Measured properties

When Ba8Ta6ZnO24 (ceramic, at microwave frequency) is measured, the static permittivity is 28.85.